Laboratory data

Experiments find that Re (0 K) has a cohesive energy of 8.03 eV per atom.
Experiments find that Tm (heat of sublimation at 298 K, 298 K) has a cohesive energy of 2.52 eV per atom.
Experiment gives ThS (heat of atomization) a cohesive energy of 6.55 eV per atom.
Experiment gives Ge (Fd-3m, diamond type) a cohesive energy of 3.88 eV per atom.
Experiment gives ScBr3 a cohesive energy of 3.68 eV per atom.
Experiments find that Al has a cohesive energy of 3.34 eV per atom.
Experiment gives Fe2O3 (rhombohedral, atomization enthalpy at 298 K, 298 K) a cohesive energy of 4.97 eV per atom.
Experiments find that NaCl (from measured lattice energy, ionisation energy and electron affinity) has a cohesive energy of 3.23 eV per atom.
Experiment gives Pd (Fm-3m, fcc) a cohesive energy of 3.89 eV per atom.
Experiment gives Sb2O5 (cubic, 0 K) a cohesive energy of 4.0952 eV per atom.
Experiments find that P (0 K) has a cohesive energy of 3.43 eV per atom.
Experiments find that Ti (0 K) has a cohesive energy of 4.63 eV per atom.